Laboratory data

ZrW2O8 (cubic, co-precipitated powder, average across the structural transition, ambient to 600 C) by measurement -> linear thermal expansion coefficient -5.4 10⁻⁶/K
GaAs (300 K) by measurement -> linear thermal expansion coefficient 5.9 10⁻⁶/K
Si3N4 (ceramic, pressureless sintered, 298 to 1273 K) by measurement -> linear thermal expansion coefficient 3.4 10⁻⁶/K
La0.9Sr0.1Cr0.95Mg0.05O3 (ceramic) by measurement -> linear thermal expansion coefficient 9.8 10⁻⁶/K
La0.7Sr0.3FeO3 (ceramic, perovskite, oxygen-deficient (3-delta), 1048 to 1273 K) by measurement -> linear thermal expansion coefficient 14 10⁻⁶/K
BN (P63mc, wurtzite, along a, 300 K) by measurement -> linear thermal expansion coefficient 2 10⁻⁶/K
Al6Si2O13 (mullite, average coefficient, along c) by measurement -> linear thermal expansion coefficient 5.7 10⁻⁶/K
Pb (milled) by measurement -> linear thermal expansion coefficient 29 10⁻⁶/K